compound & method & unit cell \\
\hline
PbI2 (P-3m1, CdI2 type (C6)) & experiment & a = 4.55 Å \\
ZrCl4 (monoclinic) & experiment & a = 6.361 Å, b = 7.404 Å, c = 6.256 Å \\
CsInGeSnSe6 & experiment & a = 10.571 Å, c = 9.607 Å \\
K3Ir(NO2)6 (J2_1 or related structure) & experiment & a = 10.58 Å \\
ZnCr2Se4 (cubic) & experiment & a = 10.443 Å \\
Pb10(OH)6O(CO3)6 (plumbonacrite, hexagonal) & experiment & a = 9.076 Å, c = 24.96 Å \\
EuO (Fm-3m, film, rock-salt, 50 nm film on SrO-buffered SrTiO3) & experiment & a = 5.16 Å \\
Cu8SiS6 (orthorhombic) & experiment & c = 9.772 Å \\
UMo5O12(OH)10 (mourite) & experiment & a = 24.443 Å, b = 7.182 Å, c = 9.901 Å \\
Mn2Er8Si6O26 (apatite) & experiment & a = 9.3 Å, c = 6.65 Å \\
Sr2GeS4 (monoclinic) & experiment & a = 8.231 Å, b = 6.729 Å, c = 6.672 Å \\
KCd13 (Fm-3c, NaZn13 type) & experiment & a = 13.803 Å \\
Mo0.5Re0.5 (P42/mnm, D8b) & experiment & a = 9.61 Å, c = 4.98 Å \\
SrTiO3 (perovskite, cubic or pseudocubic perovskite cell; oxygen content given as 3-x) & experiment & a = 3.89 Å \\
MgSiO3 (clinoenstatite, monoclinic) & experiment & a = 9.62 Å, b = 8.825 Å, c = 5.188 Å \\
BaLaGa3O7 (gehlenite type, tetragonal, slightly off-stoichiometric Czochralski crystal) & experiment & a = 8.158 Å, c = 5.399 Å \\
LuN (Fm-3m, rock-salt) & experiment & a = 4.766 Å \\
Ni3Nb (I4/mmm, γ'' (body-centred tetragonal)) & experiment & a = 3.624 Å, c = 7.406 Å \\
PbBi2Nb2O9 (Aurivillius n=2, orthorhombic) & experiment & a = 5.5 Å, b = 5.49 Å, c = 25.51 Å \\
Pb10(VO4)6F2 (P63/m, apatite) & experiment & a = 10.11 Å, c = 7.34 Å \\
AlO(OH) (diaspore) & experiment & a = 4.43 Å, b = 9.36 Å \\
CaTiO3 (perovskite, idealised cubic cell, 298 K) & experiment & a = 3.8 Å \\
Ti50Pd42Fe8 (9R martensite, monoclinic) & experiment & a = 4.67 Å, b = 2.88 Å, c = 20.54 Å \\
AgPbSb3S6 (andorite VI (senandorite), orthorhombic) & experiment & c = 25.622 Å \\
CrTiO3 (corundum, 298 K) & experiment & a = 5.05 Å, c = 13.63 Å \\
NH4HCO3 (teschemacherite) & experiment & a = 7.3 Å, b = 10.81 Å, c = 8.78 Å \\
LiAlH4 (monoclinic) & experiment & a = 4.845 Å, b = 7.826 Å \\
Ga0.47In0.53As (film, epitaxial on InP, no measurable strain) & experiment & a = 5.868 Å \\
Mn1.11Al0.89 (tetragonal) & experiment & a = 2.77 Å, c = 3.54 Å \\
LiAlSiO4 (R-3, eucryptite) & experiment & a = 13.471 Å, c = 8.998 Å \\
CuInTe2 (298 K) & experiment & a = 6.17 Å \\
Nb2AlC (polycrystal, aluminium-poor) & experiment & a = 3.107 Å, c = 13.888 Å \\